## CuInSe2 (film, Cu-poor polycrystalline CuInSe2, chemical-bath CdS, S/Se intermixed interface, with CdS, CuInSe2's edge is higher)
Experimental results
size of the valence band offset: 0.8 eV

## SrTiO3 (with MgO)
Experimental results
size of the valence band offset: 0 eV

## InN (listed as InN/GaN, c-sapphire substrate, with GaN)
Experimental results
size of the valence band offset: 0.93 eV

## GaN (film, GaN/AlN growth order, on SiC or Al2O3, with AlN, GaN's edge is higher)
Experimental results
size of the valence band offset: 0.6 eV